Laboratory data

By experiment, one obtains for Gd3Sc2Ga3O12 (Ia-3d, garnet) an elastic constant C12 of 102 GPa. By experiment, one obtains for SiO2 (coesite, 298 K) an elastic constant C12 of 82 GPa. Measurements on Pb0.939Tl0.061 (77 K) yield an elastic constant C12 of 44.21 GPa. Measurements on SmS (Fm-3m, cubic) yield an elastic constant C12 of 12 GPa. By experiment, one obtains for RbI (240 K) an elastic constant C12 of 3.58 GPa. Measurements on Si (Fd-3m, diamond, 300 K) yield an elastic constant C12 of 63.9 GPa. By experiment, one obtains for ZnO (hexagonal) an elastic constant C12 of 117.7 GPa. By experiment, one obtains for HgSe an elastic constant C12 of 51 GPa. By experiment, one obtains for KBr (adiabatic) an elastic constant C12 of 5.4 GPa. By experiment, one obtains for Mg2SiO4 (Fd-3m, ringwoodite, adiabatic, 298 K) an elastic constant C12 of 112 GPa. Measurements on CaO (Fm-3m, rock salt, 298 K) yield an elastic constant C12 of 57.81 GPa. Measurements on CaCO3 (R-3c, calcite, 298 K) yield an elastic constant C12 of 57.1 GPa. By experiment, one obtains for NaCl (adiabatic, 300 K) an elastic constant C12 of 13 GPa. By experiment, one obtains for MgAl2O4 (cubic) an elastic constant C12 of 153 GPa. By experiment, one obtains for Cu2O an elastic constant C12 of 105 GPa. Measurements on Au (adiabatic, 298 K) yield an elastic constant C12 of 157 GPa. By experiment, one obtains for VN (film, cubic, epitaxial (001) film on MgO) an elastic constant C12 of 135 GPa. By experiment, one obtains for Cd (hexagonal, isothermal, 293 K) an elastic constant C12 of 39.8 GPa. By experiment, one obtains for H2O (ice, 257 K) an elastic constant C12 of 7.1 GPa. By experiment, one obtains for Ba2NaNb5O15 an elastic constant C12 of 104 GPa. By experiment, one obtains for SrMoO4 an elastic constant C12 of 59.85 GPa. By experiment, one obtains for MgO (Fm-3m, rock salt, 293 K) an elastic constant C12 of 96.5 GPa. By experiment, one obtains for SiC (P63mc, 6H, 300 K) an elastic constant C12 of 92 GPa. By experiment, one obtains for Pr (P63/mmc, α-La type (dhcp)) an elastic constant C12 of 23 GPa. By experiment, one obtains for NaCl (298 K) an elastic constant C12 of 13.18 GPa. By experiment, one obtains for Pd (fcc, 0 K) an elastic constant C12 of 176.1 GPa. By experiment, one obtains for Mg (hexagonal, 298 K) an elastic constant C12 of 26.12 GPa. Measurements on LiTaO3 yield an elastic constant C12 of 46.5 GPa. By experiment, one obtains for Ni (cubic, adiabatic, 298 K) an elastic constant C12 of 150 GPa. By experiment, one obtains for Zn (hexagonal, 298 K) an elastic constant C12 of 32.3 GPa. Measurements on MgO (Fm-3m, B1, 77 K) yield an elastic constant C12 of 93.8 GPa. By experiment, one obtains for Ni80P20 (amorphous, film, electroless film, transversely isotropic, axis 3 = growth direction, 303 K) an elastic constant C12 of 64 GPa.